Values from experiment

## HgS (F-43m, β, 77 K)
Measured results
electron mobility: 10000 cm²/(V s)

## GaAs (film, 3.9e+18 carriers per cm³, n-type, Se-doped, as grown, Hall, 300 K)
Measured results
electron mobility: 1820 cm²/(V s)

## SnSe (polycrystal, 2.5e+18 carriers per cm³, n-type, 1% Sb-doped, sintered nanostructured, 823 K)
Measured results
electron mobility: 53.31 cm²/(V s)

## CdO (film, 5.4e+20 carriers per cm³, In-doped, pulsed laser deposited at 300 °C on quartz glass, Hall)
Measured results
electron mobility: 101.43 cm²/(V s)

## Ge0.07GaN (P63mc, film, 2.1e+17 carriers per cm³, wurtzite, n-type, polycrystalline, sputtered at 200 C, 120 W, Hall)
Measured results
electron mobility: 17 cm²/(V s)

## GaAs (lattice mobility)
Measured results
electron mobility: 8500 cm²/(V s)

## GaAs (film, 3e+17 carriers per cm³, undoped n-type, plasma-assisted epitaxy on GaAs, Hall)
Measured results
electron mobility: 3500 cm²/(V s)

## InSb (n-type, ND-NA = 1.2e14 cm-3, 30 K)
Measured results
electron mobility: 830000 cm²/(V s)

## InP (F-43m, zincblende, 300 K)
Measured results
electron mobility: 5370 cm²/(V s)

## SiC (P63mc, 4H, donor doping 1e16 cm-3, in the basal plane)
Measured results
electron mobility: 800 cm²/(V s)

## As0.02Se0.98 (amorphous, film, drift)
Measured results
electron mobility: 0.0006 cm²/(V s)

## InP (6e+17 carriers per cm³, n-type, Sn-doped, 297 K)
Measured results
electron mobility: 2360 cm²/(V s)

## CdTe (film, 5.4e+12 carriers per cm³, sputtered film after CdCl2 treatment, Hall)
Measured results
electron mobility: 1.18 cm²/(V s)

## Al (Hall mobility, conductivity times Hall constant, Hall)
Measured results
electron mobility: 15 cm²/(V s)

## SiC (P63mc, 4H, low doping, in the basal plane, 298 K)
Measured results
electron mobility: 1000 cm²/(V s)

## PbTe (300 K)
Measured results
electron mobility: 1400 cm²/(V s)